Reported measurements

- FeN0.105 (Fm-3m, austenite, Fe with two nearest N and N in second shell (ordered-model fit), for Fe): quadrupole splitting (measured) 0.95 mm/s
- MgTiO3 (dilute Fe probe, for Fe, 298 K): quadrupole splitting (measured) 0.5 mm/s